Measured properties

## Al2Be3Si6O18 (P6/mcc, at 589 nm, beryl, light green emerald, in the basal plane)
Lab-measured results
refractive index: 1.5739